Cs2Au2Br6
Band-gap energy: 1.6 eV

AuZn
Band-gap energy: 0 eV

CsCdAuS2
Band-gap energy: 3.06 eV

AuPb3
Band-gap energy: 0 eV